According to lab measurements, MgSiO3 (R-3, ilmenite, mean of six, for Mg-O) has a bond length of 2.1 Å.
In the laboratory, Mg3Al2Si3O12 (Ia-3d, pyrope (garnet), 8-coordinated site, shorter of two distances, for Mg-O) shows a bond length of 2.2 Å.
According to lab measurements, LaMn11C1.52 (LaMn11C2-x type, average distance, for Mn-C) has a bond length of 1.9 Å.
In the laboratory, P (Cmce, black phosphorus, orthorhombic, shorter of two in-layer bonds, for P-P) shows a bond length of 2.2 Å.
In the laboratory, LaCrO3 (perovskite, Cr-O2, shorter, for Cr-O) shows a bond length of 2 Å.
In the laboratory, Ir (bulk metal, for Ir-Ir) shows a bond length of 2.7 Å.
According to lab measurements, CrO3 (bridging Cr-O, for Cr-O) has a bond length of 1.7 Å.
In the laboratory, Ni3B7O13I (F-43c, powder, boracite type, four-coordinated B(1) site, for B-O) shows a bond length of 1.4 Å.
In the laboratory, Sr1.9Eu0.1Si5N8 (Pmn21, shortest, Sr/Eu1-N5, for Sr-N) shows a bond length of 2.5 Å.
According to lab measurements, (XeF5)(AsF6) (P21/c, axial F, for Xe-F) has a bond length of 1.8 Å.
In the laboratory, MnS2 (Pa-3, pyrite, for S-S) shows a bond length of 2.1 Å.
In the laboratory, RhAs3 (Im-3, skutterudite, longer side of pnicogen rectangle, for As-As) shows a bond length of 2.6 Å.
According to lab measurements, RhSb3 (Im-3, skutterudite, shorter edge of pnicogen ring, for Sb-Sb) has a bond length of 2.8 Å.
According to lab measurements, YbCl2 (Pbca, SrI2 type, shortest Yb-Cl distance, for Yb-Cl) has a bond length of 2.8 Å.
According to lab measurements, ZnF2 (P42/mnm, rutile, for Zn-F) has a bond length of 2 Å.
In the laboratory, PbRe2O6 (for Re-Re) shows a bond length of 3.1 Å.
In the laboratory, NH4CuSO3 (R-3m, hexagonal, for Cu-S) shows a bond length of 2.1 Å.
According to lab measurements, Nb (Im-3m, bcc, for Nb-Nb, 298 K) has a bond length of 2.9 Å.
In the laboratory, LaAl3 (P63/mmc, powder, Ni3Sn type, for Al-Al) shows a bond length of 2.8 Å.
In the laboratory, Nb3TeI7 (P63mc, hc, within Nb3 cluster, for Nb-Nb) shows a bond length of 3.1 Å.
According to lab measurements, Co (listed as atomic diameter, for Co-Co) has a bond length of 2.5 Å.
According to lab measurements, Zr (α, hP2, for Zr-Zr, 298 K) has a bond length of 3.2 Å.
In the laboratory, Pu5Ru3 (I4/mcm, W5Si3 type, shortest, for Ru-Ru) shows a bond length of 2.9 Å.
According to lab measurements, Mn5Si3 (P63/mcm, Mn5Si3 type, Mn1-Mn1 chains, for Mn-Mn, along c) has a bond length of 2.4 Å.
According to lab measurements, Sb4O5(OH)ClO4(H2O)0.5 (shortest Sb(III)-O distance, for Sb-O) has a bond length of 2 Å.
In the laboratory, S (S6, mean over molecule, for S-S, 163 K) shows a bond length of 2.1 Å.
According to lab measurements, (NH4)3Tc2Cl8(H2O)2 (P3121, for Tc-Tc) has a bond length of 2.1 Å.
In the laboratory, CsBi0.6La0.4Nb2O7 (Pmc21, powder, shortest of six Nb-O distances, for Nb-O, 298 K) shows a bond length of 1.7 Å.
According to lab measurements, Hf2S (anti-2H NbS2 type, shortest Hf-Hf, between adjoining layers, for Hf-Hf) has a bond length of 3.1 Å.
According to lab measurements, Dy7C2I12 (R-3, shortest, disordered elongated cluster, for Dy-Dy, 293 K) has a bond length of 3.3 Å.
In the laboratory, K (for K-K) shows a bond length of 4.6 Å.
According to lab measurements, AlSb (for Al-Sb) has a bond length of 2.6 Å.